Laboratory data

## Ti (enthalpy of atomization at 25 C, 298 K)
Experimental results
cohesive energy: 469 kJ/mol

## Zr (atomization enthalpy at 298 K, not 0 K, 298 K)
Experimental results
cohesive energy: 610 kJ/mol

## Fe (bcc, atomization enthalpy at 298 K, 298 K)
Experimental results
cohesive energy: 417.7 kJ/mol

## S (enthalpy of atomization)
Experimental results
cohesive energy: 279 kJ/mol